In the laboratory, YbFe2O4 (polycrystal, ferrimagnetic ordering, called Néel temperature) shows a Curie temperature of 256 K. According to lab measurements, Fe3Si (film, α', ion-synthesized layer in Fe-implanted Si, crystallized by annealing at 600 K) has a Curie temperature of 800 K. In the laboratory, EuO shows a Curie temperature of 67 K. According to lab measurements, NiFe2Se4 has a Curie temperature of 67 K. According to lab measurements, Tb3Ni7B2 (P63/mmc) has a Curie temperature of 30.6 K. According to lab measurements, BiNiO3 (perovskite) has a Curie temperature of 290 K. According to lab measurements, Sn0.841Mn0.159Te (Fm-3m, 1e+21 carriers per cm³, NaCl type, p-type, Sn-rich solid solution) has a Curie temperature of 33.5 K. According to lab measurements, NpC (antiferromagnetic between 220 and 320 K) has a Curie temperature of 220 K. According to lab measurements, Fe0.48Rh0.52 (Pm-3m, polycrystal, CsCl type, approximate; ferromagnetic phase above 350 K transition; traces of fcc phase) has a Curie temperature of 675 K. In the laboratory, La0.5Ca0.3MnO3 (polycrystal, La-deficient, nominal composition) shows a Curie temperature of 248 K. According to lab measurements, NiMnF6 (R-3, LiSbF6 type) has a Curie temperature of 39 K. According to lab measurements, URhGe (orthorhombic) has a Curie temperature of 9.5 K. According to lab measurements, MnB2 has a Curie temperature of 140 K. According to lab measurements, NiZrF6(H2O)6 (NiSnCl6(H2O)6 type, trigonal) has a Curie temperature of 0.19 K. According to lab measurements, YCo10V2 (I4/mmm, ThMn12 type) has a Curie temperature of 610 K. In the laboratory, SmCo3B2 shows a Curie temperature of 40 K.